| Material | Bandgap (eV) |
|---|---|
| Y4Si3S12 | 2.5 |
| SrZnSiSe4 | 1.93 |